Experimental results

- Co0.2Fe0.8 (fcc, interdiffusion, for Co-Fe, 1273 to 1673 K): diffusion prefactor D0 (measured) 0.0029 cm²/s
- Ti0.903Mn0.097 (for Ti, 1073 to 1773 K): diffusion prefactor D0 (measured) 0.031 cm²/s